Reported measurements

| compound | band gap [eV], lab-measured |
|---|---|
| InSb (deduced from injection laser emission in magnetic field, magnetooptic laser emission, 10 K) | 0.23 |
| Bi2O3 (β, tetragonal) | 2.58 |
| Si (Fd-3m, diamond, 298 K) | 1.11 |
| LiCl (Fm-3m, NaCl structure, approximate value) | 9.5 |
| SiC (21R, indirect, exciton energy gap (exciton binding energy not added), low temperature, optical absorption and luminescence) | 2.85 |
| WO3 (monoclinic, approximate) | 2.7 |
| B | 1.28 |
| Bi4Ti3O12 (photocatalyst sample) | 2.9 |
| CdS (greenockite) | 2.4 |
| HfO2 (approximate) | 5.5 |
| NiO (probably from optical gap) | 4.2 |
| AgGaGe2S6 (orthorhombic, before annealing) | 2.85 |
| CaF2 (Fm-3m, fluorite, 298 K) | 12.11 |
| TmSe0.60Te0.40 (4f13 to 4f12 5d gap, approximate) | 0.04 |
| Te (0 K) | 0.3 |
| SnSe (film) | 1.1 |
| CdTe (F-43m, zincblende, direct, liquid-helium temperature, 4 K) | 1.61 |
| CuInSe2 | 1.06 |
| Ag2S (P21/c, α, monoclinic, approximate, 298 K) | 1.1 |
| AlN (gate dielectric) | 6.0 |
| AlP (300 K) | 2.5 |
| Se | 1.77 |
| Mg3Sb2 (α, from conductivity slope or optical absorption edge, not stated which, 298 K) | 0.82 |
| ZnTe (cubic, direct, fit extrapolated to 0 K, 0 K) | 2.39 |
| GaS (hexagonal, indirect) | 2.59 |
| Sr2Ga2GeOS6 (tetragonal) | 3.15 |
| GaN (direct, approximate) | 3.4 |
| CuBr (F-43m, zincblende) | 2.99 |
| GaSe | 2.13 |
| MgY2S4 (monoclinic) | 2.38 |
| Ga0.52In0.48P (film, least ordered epilayer on GaAs(001), 15° offcut to [111]A, photoluminescence excitation, 5 K) | 2.01 |
| PbTe (Fm-3m, rock-salt, direct, thermal gap, 300 K) | 0.28 |